Measured properties

| formula | resistivity [μΩ cm], lab-measured |
|---|---|
| Al (ideal part, residual resistivity subtracted, corrected for thermal expansion, 200 K) | 1.589 |
| TiSi2 (film, approximate, codeposited or sputtered from sintered target, annealed) | 25 |